Measured properties

- NaNO3 (R-3c, calcite type): density (measured) 2.271 g/cm³
- Ca3SiO5 (298 K): density (measured) 3.139 g/cm³
- Cu (specific gravity relative to water): density (measured) 8.94 g/cm³
- CaAl2Si2O8(H2O)4 (gismondine, natural mineral, some K for Ca): density (measured) 2.278 g/cm³
- Nb (160 K): density (measured) 8.5784 g/cm³
- Zn2(PO4)(OH) (tarbuttite): density (measured) 4.15 g/cm³
- Na2SrBa2Al4F20 (bøgvadite): density (measured) 3.898 g/cm³
- Tb2Si2O7 (powder, type E (orthorhombic)): density (measured) 5.63 g/cm³
- Ca3(PO4)2 (β): density (measured) 3.067 g/cm³
- RaBr2 (orthorhombic, 298 K): density (measured) 5.79 g/cm³
- PuNi5 (P6/mmm, CaZn5 type): density (measured) 10.8 g/cm³
- Ti3Al: density (measured) 4.3 g/cm³
- Si3N4 (ceramic, hot-pressed): density (measured) 3.18 g/cm³
- MgNa2(SO4)2(H2O)4 (astrakanite): density (measured) 2.23 g/cm³
- Sb2S3 (stibnite, specific gravity of mineral): density (measured) 4.5 g/cm³
- InAs (given as specific gravity): density (measured) 5.66 g/cm³